Reported measurements

Q: What density has been measured for I2 (rhombic)?
A: 4.93 g/cm³.

Task: give the experimental result for CsBr (298 K).
Answer: density 4.43 g/cm³

Task: give the experimental result for MnZn2SiO4(OH)2 (P21/c, hodgkinsonite).
Answer: density 4.07 g/cm³

Task: give the experimental result for Be (initial density of shock-compression sample).
Answer: density 1.85 g/cm³

Task: give the experimental result for In0.95Sb0.95Zn0.05S0.05 (F-43m, powder, sphalerite, calculated from lattice parameter, 293 K).
Answer: density 5.6745 g/cm³

Task: give the experimental result for KNO3 (niter, printed as specific gravity).
Answer: density 2.1 g/cm³

Task: give the experimental result for PbO2 (293 K).
Answer: density 9.363 g/cm³

Task: give the experimental result for CoSi.
Answer: density 6.58 g/cm³

Task: give the experimental result for Mg3(PO4)2(H2O)8 (bobierrite, calculated from X-ray cell).
Answer: density 2.17 g/cm³

Q: What density has been measured for In2O3 (R-3c, rhombohedral, calculated from the unit cell)?
A: 7.31 g/cm³.

Task: give the experimental result for U (α, orthorhombic, 298 K).
Answer: density 19.04 g/cm³

Q: What density has been measured for SnI2?
A: 5.285 g/cm³.

Q: What density has been measured for CuAl6(PO4)4(OH)8(H2O)5 (turquoise, specific gravity)?
A: 2.84 g/cm³.

Task: give the experimental result for La2Ge3Se9.
Answer: density 5.46 g/cm³

Q: What density has been measured for Pb6As2O7Cl4 (ecdemite)?
A: 7.14 g/cm³.

Task: give the experimental result for ZnTe (F-43m, zincblende, 300 K).
Answer: density 5.72 g/cm³